{"formula": "PbNb2O6 (ceramic, approximate, longitudinal direction, ultrasonic frequency)", "source": "measured", "Young's modulus [GPa]": 45}
{"formula": "TiN (film, arc-deposited coating under residual compressive stress, 298 K)", "source": "measured", "Young's modulus [GPa]": 315}